{"formula": "Lu2O3", "source": "lab-measured", "volume thermal expansion coefficient [10⁻⁶/K]": 24}
{"formula": "MnF2 (P42/mnm, rutile, 723 K)", "source": "lab-measured", "volume thermal expansion coefficient [10⁻⁶/K]": 34}
{"formula": "KMg3(Si3Al)O10F2 (C2/m, fluor-phlogopite, mean below 400 °C)", "source": "lab-measured", "volume thermal expansion coefficient [10⁻⁶/K]": 39}
{"formula": "BaCl2 (Pnma, C23, 293 to 423 K)", "source": "lab-measured", "volume thermal expansion coefficient [10⁻⁶/K]": 60}
{"formula": "Sn (three times linear coefficient, 293 K)", "source": "lab-measured", "volume thermal expansion coefficient [10⁻⁶/K]": 64}
{"formula": "ZnO (zincite, 298 K)", "source": "lab-measured", "volume thermal expansion coefficient [10⁻⁶/K]": 15}
{"formula": "P (yellow, 298 K)", "source": "lab-measured", "volume thermal expansion coefficient [10⁻⁶/K]": 375}
{"formula": "Cr2O3 (R-3c, eskolaite (corundum), 293 to 1473 K)", "source": "lab-measured", "volume thermal expansion coefficient [10⁻⁶/K]": 19}
{"formula": "Zn (273 to 373 K)", "source": "lab-measured", "volume thermal expansion coefficient [10⁻⁶/K]": 89}
{"formula": "CaO (300 K)", "source": "lab-measured", "volume thermal expansion coefficient [10⁻⁶/K]": 34}
{"formula": "BaO", "source": "lab-measured", "volume thermal expansion coefficient [10⁻⁶/K]": 38}
{"formula": "Mg2SiO4 (forsterite, 300 K)", "source": "lab-measured", "volume thermal expansion coefficient [10⁻⁶/K]": 27}
{"formula": "KNO3 (293 K)", "source": "lab-measured", "volume thermal expansion coefficient [10⁻⁶/K]": 190}
{"formula": "MgO (Fm-3m, periclase, assessed, 298 K)", "source": "lab-measured", "volume thermal expansion coefficient [10⁻⁶/K]": 31}
{"formula": "Ca3Fe2(SiO4)3 (garnet, 293 K)", "source": "lab-measured", "volume thermal expansion coefficient [10⁻⁶/K]": 21}
{"formula": "CsBr", "source": "lab-measured", "volume thermal expansion coefficient [10⁻⁶/K]": 139}